Measured properties

In the laboratory, CoAl2F8(H2O)2 (Fe3F8(H2O)2 type) shows a monoclinic angle β of 117.92 °.